Measured properties

| compound | interstitial migration energy [eV], measured |
|---|---|
| Si (normal thermal migration, without carrier injection, for Al) | 1.2 |